Experimental results

composition	thermal conductivity (measured) [W/(m K)]
Ni (573 K)	64